Reported measurements

When Mg (100 K) is measured, the linear thermal expansion coefficient is 14.6 10⁻⁶/K.